Measured properties

C (graphite, intrinsic fault) by measurement -> stacking-fault energy 0.00068 J/m²
GaP0.3As0.7 by measurement -> stacking-fault energy 0.043 J/m²
Ag0.95Al0.05 by measurement -> stacking-fault energy 0.012 J/m²
Au (ccp) by measurement -> stacking-fault energy 0.032 J/m²
BeO (P63mc, (0001) face, wurtzite, basal-plane fault) by measurement -> stacking-fault energy 0.041 J/m²
C ((001) face, graphite, basal fault, anisotropic elasticity used) by measurement -> stacking-fault energy 0.0006 J/m²
Cu0.88Ga0.12 (intrinsic fault, 298 K) by measurement -> stacking-fault energy 0.006 J/m²
CrCoNi (fcc) by measurement -> stacking-fault energy 0.022 J/m²
Al2O3 ((10-12) face, sapphire, fault vector 1/3<10-10>) by measurement -> stacking-fault energy 0.25 J/m²
Zn (approximate value) by measurement -> stacking-fault energy 0.14 J/m²
Al2O3 ((10-10) face, sapphire, fault vector 1/3<10-10>) by measurement -> stacking-fault energy 0.64 J/m²
Ge (screw dislocation nodes, twisted at 700 C, no further anneal) by measurement -> stacking-fault energy 0.066 J/m²
Pb (fcc, intrinsic stacking fault) by measurement -> stacking-fault energy 0.025 J/m²
Pt (fcc, 298 K) by measurement -> stacking-fault energy 0.32 J/m²
Cu2NiZn (fcc, node analysis with core parameter 2) by measurement -> stacking-fault energy 0.033 J/m²
Ag (fcc) by measurement -> stacking-fault energy 0.022 J/m²
Mg (P63/mmc, hcp, basal plane) by measurement -> stacking-fault energy 0.078 J/m²
Co (P63/mmc, hcp (ε), 423 K) by measurement -> stacking-fault energy 0.0245 J/m²
Th (298 K) by measurement -> stacking-fault energy 0.07 J/m²
Cu0.93Si0.07 (intrinsic fault, 298 K) by measurement -> stacking-fault energy 0.009 J/m²
Co78Ti22 (Pm-3m, polycrystal, L1_2, superlattice intrinsic stacking fault (SISF)) by measurement -> stacking-fault energy 0.022 J/m²
Ge (Fd-3m, diamond) by measurement -> stacking-fault energy 0.06 J/m²
Mo(Si0.97Al0.03)2 (I4/mmm, (110) face, C11b, nominal composition) by measurement -> stacking-fault energy 0.281 J/m²
SiC (P63mc, 6H, approximate value, basal plane) by measurement -> stacking-fault energy 0.0025 J/m²